Experimental results

composition & method & density [g/cm³] \\
\hline
Cu (approximate) & experiment & 8.93 \\
WC & experiment & 15.8 \\
S (native sulphur) & experiment & 2.07 \\
NaCl (750 K) & experiment & 2.026 \\